Experimental results

Experiment gives Mg an elastic constant C11 of 59.3 GPa.

Experiments find that KCl (Fm-3m, NaCl type, 298 K) has an elastic constant C11 of 40.9 GPa.

Experiments find that TiN (film, single-crystal film on MgO(001), from inversion of SAW dispersion) has an elastic constant C11 of 625 GPa.

Experiments find that Tl (75 K) has an elastic constant C11 of 43.5 GPa.

Experiments find that KH2AsO4 (tetragonal, 293 K) has an elastic constant C11 of 64.82 GPa.

Experiment gives Be3Al2Si6O18 (P6/mcc, beryl, sample II, 298 K) an elastic constant C11 of 287.3 GPa.

Experiments find that ScAlO3 (orthorhombic perovskite, orthorhombic axes, Pbnm setting) has an elastic constant C11 of 424 GPa.

Experiments find that Be (hexagonal) has an elastic constant C11 of 288.8 GPa.

Experiment gives Zr (P63/mmc, alpha, hcp, adiabatic, 292.85 K) an elastic constant C11 of 143.5 GPa.

Experiments find that Pb (4.2 K) has an elastic constant C11 of 55.54 GPa.

Experiment gives Sr4KLiNb10O30 (293 K) an elastic constant C11 of 244 GPa.

Experiments find that Al2O3 (sapphire, 298 K) has an elastic constant C11 of 496.8 GPa.

Experiments find that Cu (523 K) has an elastic constant C11 of 162.68 GPa.

Experiment gives NaBr (Fm-3m, NaCl structure, adiabatic, 4.2 K) an elastic constant C11 of 48 GPa.

Experiments find that H2O (hexagonal ice, 270 K) has an elastic constant C11 of 13.7 GPa.

Experiments find that Be (P63/mmc, hcp α, 99.1% pure, 473 K) has an elastic constant C11 of 268.9 GPa.